Values from experiment

formula, source, electron mobility [cm²/(V s)]
"SiC (film, 2e+14 carriers per cm³, 6H, n-type epilayer, in the basal plane, 298 K)", lab-measured, 431
"AlSb (highest experimental value, Hall, 77 K)", lab-measured, 700
"CdTe (intrinsic, low impurity concentration, 400 K)", lab-measured, 750
"Ag (Hall, 298 K)", lab-measured, 68